| composition | refractive index, lab-measured |
|---|---|
| Gd3Ga5O12 (Ia-3d, at 589 nm, garnet) | 1.97 |
| LiSc(SO4)2 (at 589 nm, least principal value) | 1.54 |
| Ge28Se60Sb12 (amorphous, at 1500 nm) | 2.61 |
| Al2O3 (film, typical passivation layer) | 1.65 |
| AgGaS2 (at 600 nm, along c, 293 K) | 2.5303 |
| LiNbO3 (R3c, at 633 nm, along c) | 2.203 |
| Ge (infrared) | 4.1 |
| C (at 10000 nm, diamond) | 2.4 |
| Na3Ca2(SO4)3OH (at 589 nm, in the basal plane) | 1.57 |
| BaPt(CN)4(H2O)4 (at 589 nm, least principal value) | 1.666 |
| NaI (at 750 nm) | 1.758 |
| RbTiOPO4 (at 577 nm, middle principal value, 298 K) | 1.811 |